Q: What cohesive energy has been measured for Si (approximate value)?
A: 4.6 eV per atom.

Q: What cohesive energy has been measured for I (enthalpy of atomization from standard state, 298 K)?
A: 1.106 eV per atom.

Task: give the experimental result for Cu (sublimation energy).
Answer: cohesive energy 3.53 eV per atom

Task: give the experimental result for GaN (printed per chemical bond, four bonds per atom pair).
Answer: cohesive energy 4.48 eV per atom

Q: What cohesive energy has been measured for La?
A: 4.49 eV per atom.

Task: give the experimental result for Co.
Answer: cohesive energy 4.4152 eV per atom

Task: give the experimental result for Ge (sublimation energy).
Answer: cohesive energy 4.07 eV per atom

Q: What cohesive energy has been measured for RbCl (Fm-3m, NaCl structure)?
A: 3.31 eV per atom.